Values from experiment

- Si (standard atomisation enthalpy): cohesive energy (measured) 439 kJ/mol
- U (atomization enthalpy of standard state, 298 K): cohesive energy (measured) 527 kJ/mol
- Ge (standard enthalpy of atomisation, 298 K): cohesive energy (measured) 376 kJ/mol
- Hf (atomization enthalpy at 298 K, 298 K): cohesive energy (measured) 619 kJ/mol
- Mo (enthalpy of formation of monatomic gas at 298 K, 298 K): cohesive energy (measured) 656 kJ/mol
- CsF (atomization energy of the solid, per formula unit): cohesive energy (measured) 688 kJ/mol
- C (graphite, standard enthalpy of atomisation): cohesive energy (measured) 718 kJ/mol
- MgCO3 (atomisation enthalpy at 298 K, 298.15 K): cohesive energy (measured) 2710 kJ/mol
- Tl (standard enthalpy of atomisation at 298.15 K, 298 K): cohesive energy (measured) 182 kJ/mol
- Sr (sublimation enthalpy at 298 K, 298 K): cohesive energy (measured) 164 kJ/mol
- Os (enthalpy of sublimation): cohesive energy (measured) 782 kJ/mol
- Ho (standard enthalpy of atomisation): cohesive energy (measured) 301 kJ/mol
- Po (standard enthalpy of atomization): cohesive energy (measured) 142 kJ/mol
- Pt (enthalpy of atomisation at 298.15 K, 298 K): cohesive energy (measured) 564 kJ/mol
- Al (enthalpy of atomisation): cohesive energy (measured) 331 kJ/mol
- Th (sublimation enthalpy): cohesive energy (measured) 600 kJ/mol
- Nb (atomisation enthalpy at 298.15 K, 298.15 K): cohesive energy (measured) 726 kJ/mol
- Ti (enthalpy of formation of the gas at 298 K, 298.15 K): cohesive energy (measured) 470 kJ/mol
- Gd (enthalpy of atomization at 298 K, 298 K): cohesive energy (measured) 398 kJ/mol
- Cs (standard atomisation enthalpy at 298 K, 298.15 K): cohesive energy (measured) 79 kJ/mol
- Tc (atomisation enthalpy): cohesive energy (measured) 678 kJ/mol
- Sr (Fm-3m, fcc, standard enthalpy of atomisation): cohesive energy (measured) 164 kJ/mol
- InSb: cohesive energy (measured) 523 kJ/mol
- Tb (standard enthalpy of atomisation): cohesive energy (measured) 394 kJ/mol